Values from experiment

## InAs (direct, n = 1e17 to 4e17 cm-3, optical absorption and luminescence, 300 K)
Measured results
band gap: 0.33 eV

## LiInSe2 (Pna21, orthorhombic, direct)
Measured results
band gap: 2.86 eV

## B (R-3m, β-rhombohedral, from band scheme based on experiment)
Measured results
band gap: 1.56 eV

## Ga0.73In0.27P (at direct-indirect crossover composition, electroluminescence)
Measured results
band gap: 2.26 eV

## CdTe (F-43m, zincblende, direct, 300 K)
Measured results
band gap: 1.53 eV

## GaSb (F-43m, sphalerite, direct, 300 K)
Measured results
band gap: 0.72 eV

## Hg3Te2Cl2
Measured results
band gap: 3.0 eV

## CdTe (F-43m, zincblende, 300 K)
Measured results
band gap: 1.49 eV

## LiCl (approximate, exciton absorption not clearly separated, optical absorption)
Measured results
band gap: 9.5 eV

## MoTe2 (p-type, few-layer 2D material)
Measured results
band gap: 1.0 eV

## Cs3Bi (β, cubic)
Measured results
band gap: 0.55 eV

## Zn0.8Cd0.2Se (direct, 10 K)
Measured results
band gap: 2.55 eV

## Pb0.96Mn0.04Se (direct, approximate, optical absorption, 300 K)
Measured results
band gap: 0.4 eV

## InN (direct, 300 K)
Measured results
band gap: 0.64 eV

## Cs3Sb2I9 (2D layered, approximate)
Measured results
band gap: 2.04 eV

## Ag2Se (P212121, β (orthorhombic), 0 K)
Measured results
band gap: 0.07 eV

## Cu2O
Measured results
band gap: 1.96 eV

## ZnTe (ZnS type, 298 K)
Measured results
band gap: 2.15 eV

## GaN (wurtzite, direct, 300 K)
Measured results
band gap: 3.44 eV

## Y2O3 (Eu-doped phosphor)
Measured results
band gap: 5.6 eV

## AgGaSe2 (I-42d, chalcopyrite, 298 K)
Measured results
band gap: 1.66 eV

## FeSi2 (film, β, orthorhombic, approximate, from intrinsic conductivity at 900 K and above, doped polycrystalline sputtered film, resistivity vs temperature)
Measured results
band gap: 0.8 eV

## CdS (direct, bulk)
Measured results
band gap: 2.4 eV

## BiSeI
Measured results
band gap: 1.32 eV

## HfO2 (monoclinic, approximate)
Measured results
band gap: 6.0 eV

## BiTeI (P-3m1)
Measured results
band gap: 0.38 eV

## ZnO (film, free exciton peak plus 60 meV binding energy, photoluminescence)
Measured results
band gap: 3.32 eV

## AlP (300 K)
Measured results
band gap: 2.4 eV

## SnSe (orthorhombic distorted rock salt, indirect, 300 K)
Measured results
band gap: 0.9 eV

## GaN (P63mc, 2H, gap at Gamma, 2 K)
Measured results
band gap: 3.5 eV

## Al2O3
Measured results
band gap: 8.86 eV

## Li2PbGeS4 (tetragonal)
Measured results
band gap: 2.41 eV